MnO2 (P42/mnm, rutile (β)) | experimental | formation enthalpy -124.64 kcal/mol
BaCO3 (298 K) | experimental | formation enthalpy -290.8 kcal/mol
CaCl2 | experimental | formation enthalpy -190.7 kcal/mol
Ba(H2PO2)2(H2O) (298.15 K) | experimental | formation enthalpy -490.5 kcal/mol
Sb4O6 (Fd-3m, senarmontite, 298 K) | experimental | formation enthalpy -344.3 kcal/mol
Ba(ClO2)2 (298 K) | experimental | formation enthalpy -162.6 kcal/mol
NbO (298 K) | experimental | formation enthalpy -98 kcal/mol
Al2O3(H2O) (298 K) | experimental | formation enthalpy -471 kcal/mol
Eu(IO3)3 (298 K) | experimental | formation enthalpy -308.4 kcal/mol
MoO2Cl2 | experimental | formation enthalpy -173 kcal/mol
AlCl3 | experimental | formation enthalpy -161.8 kcal/mol
H2PtBr6(H2O)9 (298 K) | experimental | formation enthalpy -734.7 kcal/mol
Cr5Si3 (298 K) | experimental | formation enthalpy -64 kcal/mol
SiO2 | experimental | formation enthalpy -209 kcal/mol
DyCl3 (β, 298 K) | experimental | formation enthalpy -237.5 kcal/mol
Cu2O (298 K) | experimental | formation enthalpy -40.3 kcal/mol
SnS2 (CdI2 type, 298 K) | experimental | formation enthalpy -36.7 kcal/mol
Th(OH)4 | experimental | formation enthalpy -423.6 kcal/mol
Be3N2 (298 K) | experimental | formation enthalpy -134.7 kcal/mol
Ca2B6O11 (298 K) | experimental | formation enthalpy -1290 kcal/mol
PbO (yellow, orthorhombic, 298 K) | experimental | formation enthalpy -52.07 kcal/mol
Pb(IO3)2 (298 K) | experimental | formation enthalpy -118.4 kcal/mol
Sb2S3 (black form; from rhombic S) | experimental | formation enthalpy -38.2 kcal/mol
CeC2 (derived from sublimation enthalpy, 298 K) | experimental | formation enthalpy -19.5 kcal/mol